Experimental results

As measured, LiMnPO4 (Pnma, at 589 nm, lithiophilite, greatest principal value) is found to have a refractive index of 1.682.
As measured, SrTiO3 (at 643.847 nm) is found to have a refractive index of 2.3837.
KNbO3 (at 532.1 nm, along a) was studied experimentally, and its refractive index equals 2.3224.
As measured, ZnO (P63mc, at 500 nm, wurtzite, larger of the two principal indices) is found to have a refractive index of 2.068.
As measured, Zn(OH)2 (P212121, at 589 nm, wülfingite, least principal value) is found to have a refractive index of 1.572.
K2Zn(SO4)2(H2O)6 (at 589 nm, middle principal value) was studied experimentally, and its refractive index equals 1.4836.
As measured, Be2(OH)BO3 (Pbca, at 589 nm, hambergite, least principal value) is found to have a refractive index of 1.5596.
As measured, KCNS (at 589 nm, greatest principal value, 298 K) is found to have a refractive index of 1.73.
Rh (at 459 nm) was studied experimentally, and its refractive index equals 1.8.
CdSe (at 713 nm) was studied experimentally, and its refractive index equals 2.856.
As measured, YVO4 (typical value, along c) is found to have a refractive index of 2.16.
Ca4MnFe4(PO4)6(OH)4(H2O)12 (at 589 nm, zodacite, middle principal value) was studied experimentally, and its refractive index equals 1.601.
As measured, LiTaO3 (at 632.8 nm, congruent Li/Ta=0.946, in the basal plane) is found to have a refractive index of 2.176.
As measured, InSb (at 62 nm, 300 K) is found to have a refractive index of 1.17.
TiO2 (P42/mnm, at 589 nm, rutile, along c) was studied experimentally, and its refractive index equals 2.92.
Na2Cu(CO3)2(H2O)3 (at 589 nm, chalconatrite, least principal value) was studied experimentally, and its refractive index equals 1.483.